Measured properties

Experiment gives NaAlSi2O6(H2O) (analcime, 273 to 373 K) a volume thermal expansion coefficient of 27.783 10⁻⁶/K.
Experiment gives RbBr a volume thermal expansion coefficient of 113 10⁻⁶/K.